composition & method & superconducting temperature [K] \\
\hline
TlBa1.2La0.8CuO5 (approximate, nominal oxygen content, oxygen deficient) & experiment & 50 \\
Al5Nb24Ti40V5Zr26 (polycrystal, bcc, as-cast, zero resistivity) & experiment & 5.5 \\
LiTi2O4 (Fd-3m, spinel) & experiment & 14 \\
Nb3Bi (Pm-3n, A15, high-pressure synthesis, composition approximate) & experiment & 3 \\